Some typical values of the band gap are 0.12 eV for V6O13, 0 eV for V3Ga, 0.65 eV for VO2 and 0.6 eV for V2O3.